Take the band gap of Tl2GeSe3 to be about 1.7 eV.

Cu2Tl2SnS4 is a semiconductor with a band gap of 1.4 eV.

For thallous sulfide, Eg = 1.2 eV.

The band gap in Tl4SiS4 amounts to 2.2 eV.